CdAl2S4 (Eg = 4.2 eV) is a wide-gap material. Li2ZnSnS4 is known to have a forbidden gap of approximately 2.87 eV.